Experiments find that CsI (Pm-3m, CsCl type, adiabatic modulus, isothermal pressure derivative, 286 K) has a pressure derivative of the bulk modulus of 5.46.

Experiments find that (Mg0.91Fe0.09)2SiO4 (Fd-3m, ringwoodite, isothermal, converted from adiabatic) has a pressure derivative of the bulk modulus of 4.1.

Experiment gives SiO2 (quartz, isothermal, third-order Birch-Murnaghan equation of state) a pressure derivative of the bulk modulus of 5.99.

Experiments find that KF (Fm-3m, NaCl structure) has a pressure derivative of the bulk modulus of 5.38.

Experiment gives Mg1.7Fe0.22H0.16SiO4 (Fd-3m, ringwoodite (spinel structure), isothermal, hydrous, third-order Birch-Murnaghan fit, 298 K) a pressure derivative of the bulk modulus of 6.2.

Experiment gives Ag (isothermal) a pressure derivative of the bulk modulus of 5.6.

Experiments find that AlP has a pressure derivative of the bulk modulus of 4.6.

Experiment gives O (solid) a pressure derivative of the bulk modulus of 4.4.

Experiments find that Li (298 K) has a pressure derivative of the bulk modulus of 3.6.

Experiment gives Ta (isothermal) a pressure derivative of the bulk modulus of 3.6.

Experiment gives TiO2 (P42/mnm, rutile, 298 K) a pressure derivative of the bulk modulus of 6.6.

Experiment gives Mg2SiO4 (Imma, wadsleyite, adiabatic, anhydrous, 298 K) a pressure derivative of the bulk modulus of 4.3.